Os2Zr has a band gap of 0 eV. It is a metal.

The valence and conduction bands of ZrSe3 are separated by 1.1 eV.

ZrI2 has a 0.1 eV band gap.

Hg3Zr is a metal, with no band gap.

Tc2Zr is a metal ($E_g$ = 0 eV).

The band gap of RhZr2 is 0 eV, as it is metallic.